formula	spontaneous polarisation (experimental) [μC/cm²]
BaTiO3 (bulk, 298 K)	26
Ba2Sr3Nb10O30 (tungsten bronze type)	34
Pb5Ge3O11	4.8
Sr0.75Ba0.25Nb2O6 (tetragonal, along c, 298 K)	14
Ca2B6O11(H2O)5 (colemanite, 263 K)	0.29
Bi4Ti3O12 (film, single-crystal sputtered film on Pt (001))	48
BaTiO3 (perovskite, may be a minimum value from hysteresis loops, 296 K)	26
BiFeO3	100